Experimental results

| composition | linear thermal expansion coefficient [10⁻⁶/K], lab-measured |
|---|---|
| Zr2O(PO4)2 (Cmce, powder, β, mean of the three axes, 298 to 1273 K) | 1.5 |
| SiC (P63mc, 6H, along a, 298 K) | 3.3 |
| Cu0.632Ni0.368 (well-annealed, provisional evaluated values, 293 K) | 15 |
| Nb (2000 K) | 10 |
| Sb (rhombohedral, 298 K) | 11 |
| Ta (300 K) | 6.1 |
| Ce (673 K) | 6.7 |
| Re (polycrystal, 800 K) | 6.7 |
| Cu (moderate temperatures, up to 400 F) | 17 |
| Pt0.892Rh0.108 (273 to 983 K) | 11 |
| CdS (P63mc, wurtzite, 300 K) | 3.6 |
| Fe0.7325Al0.2675 (15 wt% Al, well-annealed, provisional value, 900 K) | 20 |
| Re (298 K) | 6.2 |
| Zn2SiO4 (R-3, willemite, along c, 130 K) | -0.45 |
| NaF (298 K) | 32 |
| MgO (373 K) | 11 |
| H2O (ice, 173 K) | 34 |
| B4C (mean linear, 273 to 1273 K) | 4.5 |
| Al0.9908Mo0.0092 (rapidly quenched foil, 3.2 wt% Mo, 673 K) | 20 |
| PbS (cubic, 100 K) | 18 |
| CeO2 (cubic) | 11 |
| BeO (ceramic, 298 to 373 K) | 8 |
| Si3N4 | 2.5 |
| GaAs (300 K) | 6 |
| LiB3O5 (smoothed by quadratic fit in temperature, along c, 973 K) | -11 |
| GaN (P63mc, wurtzite, along c, 250 to 600 K) | 4.5 |
| CdTe (zincblende, 298 K) | 4.5 |
| La0.8Sr0.2Cr0.92Co0.08O3 (oxygen-deficient (3-delta), approximate value) | 15 |
| Ti3AlC2 (along c) | 11 |
| Bi1.5Y0.5O3 (ceramic, δ, fcc fluorite-like, approximate, below the transition at about 890 K) | 13 |
| Zr (P63/mmc, hcp α, along a) | 5.2 |
| MgTi2O5 (along c) | 16 |